Measured properties

CdTe (F-43m, cubic ZnS structure) by measurement -> elastic constant C12 37 GPa
TlBr (700 K) by measurement -> elastic constant C12 9.6 GPa
Ir (294 K) by measurement -> elastic constant C12 260 GPa
U (alpha, 293 K) by measurement -> elastic constant C12 46 GPa
Li (195 K) by measurement -> elastic constant C12 11 GPa
Ni (293 K) by measurement -> elastic constant C12 154 GPa
Au (298 K) by measurement -> elastic constant C12 161 GPa
SiO2 (β, hexagonal, adiabatic, high-temperature phase) by measurement -> elastic constant C12 16 GPa
Al by measurement -> elastic constant C12 61 GPa
BaTiO3 by measurement -> elastic constant C12 108 GPa
Ba2NaNb5O15 (orthorhombic 2mm) by measurement -> elastic constant C12 104 GPa
SrO (300 K) by measurement -> elastic constant C12 44 GPa
NH4Cl (solid, 300 K) by measurement -> elastic constant C12 8.8 GPa
KBr (adiabatic, 298 K) by measurement -> elastic constant C12 5.6 GPa
CsI (293 K) by measurement -> elastic constant C12 6.6 GPa
Fe (Im-3m, α, isothermal, 293 K) by measurement -> elastic constant C12 147 GPa
PbS (300 K) by measurement -> elastic constant C12 30 GPa
W by measurement -> elastic constant C12 198 GPa
SiO2 (β-SiO2 (hexagonal), 873 K) by measurement -> elastic constant C12 16 GPa
Pb (293 K) by measurement -> elastic constant C12 39 GPa
NaF (300 K) by measurement -> elastic constant C12 24 GPa
ZnS (P63mc, wurtzite) by measurement -> elastic constant C12 60 GPa
Ag0.9808Cd0.0192 (298 K) by measurement -> elastic constant C12 91 GPa
GaAs (zinc blende) by measurement -> elastic constant C12 53 GPa
KCl0.422Br0.578 (298 K) by measurement -> elastic constant C12 6.3 GPa
Be (hexagonal, adiabatic, 300 K) by measurement -> elastic constant C12 27 GPa
HfN (Fm-3m, rock salt) by measurement -> elastic constant C12 119 GPa
Mo (293 K) by measurement -> elastic constant C12 176 GPa
Zn (P63/mmc, hcp, 670 K) by measurement -> elastic constant C12 41 GPa
In (tetragonal) by measurement -> elastic constant C12 39 GPa
InP (cubic, 298 K) by measurement -> elastic constant C12 58 GPa
RbI by measurement -> elastic constant C12 3.6 GPa